Laboratory data

## Cu (electrolytic copper, 99.9%)
Experimental results
thermal conductivity: 388 W/(m K)

## C (graphite, pyrolytic, along c, 800 K)
Experimental results
thermal conductivity: 2.01 W/(m K)

## Ge (1e+15 carriers per cm³, p-type, In-doped, 77 K)
Experimental results
thermal conductivity: 310 W/(m K)

## CaSO4(H2O)2 (gypsum, 273 to 373 K)
Experimental results
thermal conductivity: 1.339 W/(m K)

## CaO (zero porosity, 673 K)
Experimental results
thermal conductivity: 9.2 W/(m K)

## Cu (oxygen-free copper, RRR about 100, 295 K)
Experimental results
thermal conductivity: 397 W/(m K)

## Ti3SiC2 (lattice part, 300 K)
Experimental results
thermal conductivity: 4 W/(m K)

## Fe (Im-3m, α, 100 K)
Experimental results
thermal conductivity: 134 W/(m K)

## C (graphite, pyrolytic, along c, 2000 K)
Experimental results
thermal conductivity: 0.813 W/(m K)

## SiO2 (amorphous, fused quartz, 373.2 K)
Experimental results
thermal conductivity: 1.48 W/(m K)

## Zr (standard conditions)
Experimental results
thermal conductivity: 24 W/(m K)

## Cu (293 K)
Experimental results
thermal conductivity: 389 W/(m K)